Values from experiment

Mg2SiO4 (forsterite, 1700 K) by measurement -> elastic constant C66 58 GPa
Mg2SiO4 (forsterite, 298 K) by measurement -> elastic constant C66 81 GPa
Ba2NaNb5O15 (orthorhombic) by measurement -> elastic constant C66 76 GPa
CaMoO4 (tetragonal, 298 K) by measurement -> elastic constant C66 46 GPa
Li2SO4(H2O) (293 K) by measurement -> elastic constant C66 28 GPa
KNbO3 by measurement -> elastic constant C66 96 GPa
LiNbO3 (trigonal) by measurement -> elastic constant C66 75 GPa
Pb(Mg0.2333Nb0.4667Ti0.3)O3 (pseudo-tetragonal (4mm), poled along [001]) by measurement -> elastic constant C66 66 GPa